Experimental results

compound & method & density [g/cm³] \\
\hline
CaF2 (fluorite, printed as specific gravity) & experiment & 3.2 \\